{"formula": "In0.1Ga0.9N (film, 6e+17 carriers per cm³, n-type, contact annealed at 500 C, with Ir)", "source": "experimental", "Schottky barrier for electrons [eV]": 1.07}
{"formula": "GaAs ((110) face, n-type, clean surface, with Cr)", "source": "experimental", "Schottky barrier for electrons [eV]": 0.72}
{"formula": "MoS2 (with Au)", "source": "experimental", "Schottky barrier for electrons [eV]": 0.2}
{"formula": "Ta2O5 (film, passive film grown on the metal, in electrolyte, with Ta)", "source": "experimental", "Schottky barrier for electrons [eV]": 1.5}